Reported measurements

[experimental] Se (amorphous, 323.2 K): thermal conductivity = 0.00818 W/(cm K)
[experimental] BeO (beryllia substrate): thermal conductivity = 2.5 W/(cm K)
[experimental] Al6Si2O13 (mullite, 362.3 K): thermal conductivity = 0.0301 W/(cm K)
[experimental] Mo (2273 K): thermal conductivity = 0.8 W/(cm K)
[experimental] Pt (99.9% purity, 293 K): thermal conductivity = 0.69 W/(cm K)
[experimental] Ag0.879Pt0.121 (polycrystal, annealed): thermal conductivity = 0.9 W/(cm K)
[experimental] Gd (hexagonal, 298 K): thermal conductivity = 0.088 W/(cm K)
[experimental] BN (F-43m, polycrystal, cubic): thermal conductivity = 6 W/(cm K)
[experimental] Al2O3 (R-3c, corundum, along 60 degrees to c, 591.5 K): thermal conductivity = 0.155 W/(cm K)
[experimental] AgCl (273 K): thermal conductivity = 0.012 W/(cm K)
[experimental] Y3Fe5O12 (specimen cross-section 0.63 mm2, no applied field, along [130], 3.2 K): thermal conductivity = 0.0205 W/(cm K)
[experimental] Ge (cubic, 300 K): thermal conductivity = 0.586 W/(cm K)